Laboratory data

compound, source, Schottky barrier for electrons [eV]
"GaAs (approximate; depends on GaAs orientation and deposition, with Sc0.32Er0.68As)", measured, 0.85